Values from experiment

By experiment, one obtains for TiO2 (P42/mnm, rutile, along c) a longitudinal speed of sound of 11 km/s. By experiment, one obtains for NaBi(MoO4)2 (I41/a, scheelite type, along [100]) a longitudinal speed of sound of 4.4 km/s. By experiment, one obtains for MgSiO3 (orthorhombic perovskite, direction given as direction cosines to a, b, c, along [-0.0317 -0.4291 0.9027], 298 K) a longitudinal speed of sound of 11 km/s. Measurements on Na0.44Ca0.56Al1.56Si2.44O8 (plagioclase, along [101]) yield a longitudinal speed of sound of 7.4 km/s. By experiment, one obtains for Ta a longitudinal speed of sound of 4.2 km/s. Measurements on GaAs (298 K) yield a longitudinal speed of sound of 4.7 km/s. By experiment, one obtains for CaMgSiO4 (monticellite) a longitudinal speed of sound of 7.3 km/s. Measurements on Be3Al2Si6O18 (P6/mcc, beryl, sample of density 2.698 g/cm3, Hill average from single-crystal elastic constants, 298 K) yield a longitudinal speed of sound of 10 km/s. By experiment, one obtains for Na0.47Ca0.53Al1.53Si2.47O8 (plagioclase, along [101]) a longitudinal speed of sound of 7.2 km/s. Measurements on Ag (bulk (plate) velocity) yield a longitudinal speed of sound of 3.6 km/s. Measurements on Ca0.56Na0.44Al1.56Si2.44O8 (plagioclase feldspar, natural mineral, isotropic average) yield a longitudinal speed of sound of 6.6 km/s. Measurements on SrF2 (Fm-3m, fluorite, Hill average of single-crystal constants, 300 K) yield a longitudinal speed of sound of 5.2 km/s.